Measured properties

According to lab measurements, BeO (ceramic, mean) has a linear thermal expansion coefficient of 8.1 10⁻⁶/K.

According to lab measurements, C (Fd-3m, diamond, 323 K) has a linear thermal expansion coefficient of 1.286 10⁻⁶/K.